Laboratory data

As measured, YBa2Cu4O8 (in the basal plane, 300 K) is found to have a resistivity of 75 μΩ cm. As measured, Cu (conductivity, reference value at 0 C, 273 K) is found to have a resistivity of 1.6 μΩ cm. As measured, Sc (P63/mmc, α, close-packed hexagonal, along c, 298 K) is found to have a resistivity of 27 μΩ cm. Ag (298 K) was studied experimentally, and its resistivity equals 1.7 μΩ cm. As measured, Ni (given as electrical conductivity) is found to have a resistivity of 7.1 μΩ cm. As measured, TiC0.92 (vapour-deposited, preferred orientation) is found to have a resistivity of 200 μΩ cm. Tm (P63/mmc, hcp, along a, 298 K) was studied experimentally, and its resistivity equals 88 μΩ cm. As measured, TiN (at liquid air temperature) is found to have a resistivity of 8.1 μΩ cm. As measured, VN (fcc) is found to have a resistivity of 85 μΩ cm. As measured, Hg (solid, 173 K) is found to have a resistivity of 15 μΩ cm. As measured, Cu0.017Pd0.983 (293 K) is found to have a resistivity of 13 μΩ cm. As measured, LaB6 (melted, single-phase, 298 K) is found to have a resistivity of 8.5 μΩ cm.